{"formula": "Pu (γ, 585 K)", "source": "experimental", "unit cell": "a = 3.15 Å, b = 5.79 Å, c = 10.23 Å"}
{"formula": "Nb2N (hexagonal, L'3 (interstitial A3))", "source": "experimental", "unit cell": "a = 3.06 Å, c = 4.96 Å"}
{"formula": "Cu2TiZn (Pm-3m, B2)", "source": "experimental", "unit cell": "a = 2.96 Å"}
{"formula": "Mg4.05Fe2.50Mn0.17Ca0.35Si7.9Al0.1O22(OH)2 (cummingtonite)", "source": "experimental", "unit cell": "a = 9.51 Å, b = 18.19 Å, c = 5.33 Å"}
{"formula": "Rh3Ti (Pm-3m, Cu3Au type)", "source": "experimental", "unit cell": "a = 3.82 Å"}
{"formula": "Zr2Si1.8Se1.99 (tetragonal)", "source": "experimental", "unit cell": "a = 3.62 Å, c = 8.36 Å"}
{"formula": "Ta3CoAl2C (Fd-3m, eta (filled Ti2Ni type))", "source": "experimental", "unit cell": "a = 11.56 Å"}
{"formula": "PON (powder, cristobalite type, 298 K)", "source": "experimental", "unit cell": "a = 4.62 Å, c = 7 Å"}
{"formula": "WP2 (α)", "source": "experimental", "unit cell": "a = 8.5 Å, b = 3.17 Å, c = 7.47 Å"}
{"formula": "PbSnS3 (orthorhombic)", "source": "experimental", "unit cell": "a = 8.74 Å"}
{"formula": "Cu2HgSnSe4 (I-42m, stannite, 300 K)", "source": "experimental", "unit cell": "a = 5.83 Å, c = 11.41 Å"}
{"formula": "NdFe10SiC0.5 (I41/amd, filled BaCd11 type)", "source": "experimental", "unit cell": "a = 10.04 Å, c = 6.5 Å"}
{"formula": "NH4MgPO4(H2O) (dittmarite)", "source": "experimental", "unit cell": "a = 5.61 Å, b = 8.76 Å, c = 4.79 Å"}
{"formula": "SiO2 (P63/mmc, upper high tridymite, possibly measured outside stability range)", "source": "experimental", "unit cell": "a = 5.03 Å, c = 8.22 Å"}
{"formula": "BaNi(CN)4(H2O)4", "source": "experimental", "unit cell": "a = 11.71 Å, b = 13.48 Å, c = 6.63 Å"}
{"formula": "Cu2HgSnTe4 (tetragonal)", "source": "experimental", "unit cell": "c = 12.26 Å"}
{"formula": "CsNb3P3O15", "source": "experimental", "unit cell": "a = 13.45 Å, b = 14.81 Å, c = 6.44 Å"}
{"formula": "NaCs2Bi(NO2)6 (Fm-3, K3Co(NO2)6 type)", "source": "experimental", "unit cell": "a = 11.15 Å"}
{"formula": "ThRu3B2 (P6/mmm, hexagonal CeCo3B2 type)", "source": "experimental", "unit cell": "a = 5.53 Å"}
{"formula": "TmTiO3 (orthorhombic)", "source": "experimental", "unit cell": "b = 5.65 Å, c = 7.61 Å"}
{"formula": "K2TiSi3O9(H2O) (powder)", "source": "experimental", "unit cell": "a = 9.91 Å, b = 12.94 Å, c = 7.14 Å"}
{"formula": "Sr0.835Mg0.67Al10.33O17 (β''-Al2O3)", "source": "experimental", "unit cell": "a = 5.61 Å, c = 33.72 Å"}
{"formula": "Cr5Si3 (tetragonal)", "source": "experimental", "unit cell": "a = 9.17 Å, c = 4.64 Å"}
{"formula": "Ti0.716Al0.284 (P63/mmc, α2)", "source": "experimental", "unit cell": "a = 5.78 Å, c = 4.64 Å"}
{"formula": "KLu(WO4)2 (monoclinic I2/c)", "source": "experimental", "unit cell": "a = 8.01 Å"}
{"formula": "PbS (film, nanostructured film, 393 K)", "source": "experimental", "unit cell": "a = 5.95 Å"}
{"formula": "Zr2Cu (tetragonal)", "source": "experimental", "unit cell": "a = 4.54 Å, c = 3.72 Å"}
{"formula": "Cr0.9Mo0.1 (film, 30 nm film on MgO(100))", "source": "experimental", "unit cell": "a = 2.92 Å"}
{"formula": "SiC (P63mc, 2H)", "source": "experimental", "unit cell": "a = 3.08 Å, c = 5.05 Å"}
{"formula": "NbFe2 (P63/mmc, C14)", "source": "experimental", "unit cell": "a = 4.84 Å, c = 7.88 Å"}
{"formula": "NaCdCu2F7 (Fd-3m, pyrochlore)", "source": "experimental", "unit cell": "a = 10.35 Å"}
{"formula": "PuO2 (stoichiometric, O/M 2.00, before reaction)", "source": "experimental", "unit cell": "a = 5.39 Å"}